Task: give the experimental result for TiN.
Answer: Poisson's ratio 0.25

Task: give the experimental result for CaCO3 (R-3c, calcite, Hill average from measured single-crystal stiffnesses, 298 K).
Answer: Poisson's ratio 0.317

Task: give the experimental result for NaCl (Fm-3m, rock salt, Hill average from single-crystal constants, 300 K).
Answer: Poisson's ratio 0.256

Task: give the experimental result for W (polycrystal, bcc, cast, 1170 K).
Answer: Poisson's ratio 0.28

Task: give the experimental result for ZrO2 (ceramic, pure zirconia, density 5.4 g/cm3).
Answer: Poisson's ratio 0.27

Task: give the experimental result for CdTe (stress along [010], transverse strain along [001], along [010], 300 K).
Answer: Poisson's ratio 0.407

Q: What Poisson's ratio has been measured for Na (bcc, tension along [100], derived from measured elastic constants, along [100], 210 K)?
A: 0.43.

Q: What Poisson's ratio has been measured for SiO2 (amorphous, synthetic silica glass)?
A: 0.17.

Q: What Poisson's ratio has been measured for Al2O3 (ceramic, 99% alumina)?
A: 0.2.

Q: What Poisson's ratio has been measured for Al (polycrystal)?
A: 0.341.

Task: give the experimental result for Os (hexagonal, 293 K).
Answer: Poisson's ratio 0.25

Q: What Poisson's ratio has been measured for GaP (298 K)?
A: 0.305.

Task: give the experimental result for TiB2 (P6/mmm, AlB2 type).
Answer: Poisson's ratio 0.11

Task: give the experimental result for Ti (polycrystal, 298 K).
Answer: Poisson's ratio 0.31

Q: What Poisson's ratio has been measured for CsBr (Pm-3m, polycrystal, CsCl structure, Voigt-Reuss-Hill average of single-crystal constants, 298 K)?
A: 0.266.

Q: What Poisson's ratio has been measured for Lu (hcp)?
A: 0.261.